Measured properties

composition	magnetic order (experimental)
PdMnTe (F-43m, C1_b half-Heusler)	antiferromagnetic